Values from experiment

Researchers measured CaTiO3 (ceramic, fired body) and found that its density is 4.02 g/cm³.
When BaMgF4 is measured, the density is 4.5 g/cm³.
Researchers measured Sm (R-3m, Sm type, rhombohedral (hexagonal axes), X-ray density from lattice constants) and found that its density is 7.54 g/cm³.
Researchers measured Ba6Y2Al4O15 (monoclinic, X-ray density) and found that its density is 5.281 g/cm³.